As measured, ZnSe (at 633 nm, cubic) is found to have a refractive index of 2.6.
NaF (at 589 nm, cubic) was studied experimentally, and its refractive index equals 1.3252.
YAlO3 (perovskite, emission peak 347 nm) was studied experimentally, and its refractive index equals 1.94.
Al2SiO5 (at 589 nm, fibrolite (sillimanite), mean of highest and lowest indices) was studied experimentally, and its refractive index equals 1.665.
Fe (film, at 2500 nm, indicative, varies with preparation) was studied experimentally, and its refractive index equals 4.149.
As measured, (NH4)2SO4 (Pnma, at 589 nm, mascagnite, anisotropic crystal) is found to have a refractive index of 1.523.
K2CuCl4(H2O)2 (P42/mnm, at 589 nm, mitscherlichite, in the basal plane) was studied experimentally, and its refractive index equals 1.638.
As measured, KBr (at 632.8 nm) is found to have a refractive index of 1.558.
As measured, Ge2Sb2Te5 (film, at 780 nm, crystalline phase, 298 K) is found to have a refractive index of 5.1.
Ca2Mg0.75Al0.5Si1.75O7 (at 589 nm, melilite, in the basal plane) was studied experimentally, and its refractive index equals 1.643.
Al2O3 (R-3c, at 404.656 nm, sapphire, synthetic, in the basal plane, 297 K) was studied experimentally, and its refractive index equals 1.7858.
As measured, GaP (F-43m, at 540 nm, zincblende) is found to have a refractive index of 3.4595.
Na3K(PO3)4 (at 589 nm, middle principal value) was studied experimentally, and its refractive index equals 1.5.
Cu(NO3)2 (at 589 nm, least principal value) was studied experimentally, and its refractive index equals 1.709.
MgCe(NO3)6(H2O)8 (at 589 nm, greatest principal value) was studied experimentally, and its refractive index equals 1.589.
As measured, Al2SiO4F2 (at 589 nm, topaz, natural crystal, about 4% of F replaced by OH, middle principal value, 298 K) is found to have a refractive index of 1.6167.